Experimental results

Researchers measured Pt (Fm-3m, fcc, 273 K) and found that its resistivity is 9.85 μΩ cm.
Researchers measured Ni (defect contribution subtracted, 298 K) and found that its resistivity is 7 μΩ cm.
Researchers measured Cu (high purity, given as conductivity, 300 K) and found that its resistivity is 1.67 μΩ cm.
Researchers measured Cu (Fm-3m, fcc, 293 K) and found that its resistivity is 1.678 μΩ cm.
Researchers measured Ag0.789Mn0.211 (293 K) and found that its resistivity is 33 μΩ cm.
When Cu0.030Au0.970 (350 K) is measured, the resistivity is 4.03 μΩ cm.
Researchers measured C8K (stage 1, along c, 300 K) and found that its resistivity is 330 μΩ cm.
Researchers measured MnB2 (293 K) and found that its resistivity is 71 μΩ cm.
Researchers measured Ta (film, β (tetragonal), typical value for sputtered film) and found that its resistivity is 200 μΩ cm.
Researchers measured Ni (ideal, residual resistivity subtracted, 295 K) and found that its resistivity is 7.04 μΩ cm.
Researchers measured Re (hcp, 1773 K) and found that its resistivity is 93 μΩ cm.
When Co (673 K) is measured, the resistivity is 26.56 μΩ cm.
Researchers measured Ti (electrical conductivity, 300 K) and found that its resistivity is 50 μΩ cm.
When W (Im-3m, bcc, 298 K) is measured, the resistivity is 5.48 μΩ cm.
When Ag (ideally pure, 295 K) is measured, the resistivity is 1.61 μΩ cm.
When Cu (corrected to 20 C, 293 K) is measured, the resistivity is 1.74 μΩ cm.
Researchers measured Pt0.678Rh0.322 (293 K) and found that its resistivity is 20 μΩ cm.
Researchers measured Nd (dhcp, 298 K) and found that its resistivity is 64.3 μΩ cm.
When TiSi (Pnma, B27) is measured, the resistivity is 61 μΩ cm.
When Cd (P63/mmc, hcp, electrical conductivity, 300 K) is measured, the resistivity is 7.25 μΩ cm.
Researchers measured ZrB2 (293 K) and found that its resistivity is 7 μΩ cm.
Researchers measured W (2273 K) and found that its resistivity is 66 μΩ cm.
When Ni is measured, the resistivity is 6.24 μΩ cm.
Researchers measured Ir (Fm-3m, fcc) and found that its resistivity is 4.931 μΩ cm.